compound, source, bond length [Å]
"La0.85Zn0.15FeO3 (orthorhombic perovskite, Fe-O1 bond, for Fe-O)", experimental, 1.999
"Co (cph, for Co-Co)", experimental, 2.51
"Cr2Te3 (P-31c, trigonal Cr2S3 type, Cr(2) site, shortest Cr-Te, for Cr-Te, 85 K)", experimental, 2.65
"Ti (P6/mmm, high-pressure hexagonal, high-pressure form retained at atmospheric pressure, for Ti-Ti, 298 K)", experimental, 2.67
"KNb8O14 (mean within Nb6 cluster, for Nb-Nb)", experimental, 2.822
"Os (P63/mmc, hexagonal, shorter of two neighbour distances, for Os-Os)", experimental, 2.67
"Ca5Si6O17(H2O)5 (clinotobermorite, MDO2 polytype, average over Ca-O polyhedra, refined structure, for Ca-O)", experimental, 2.491
"K2Cr2O7 (terminal O, mean, for Cr-O)", experimental, 1.63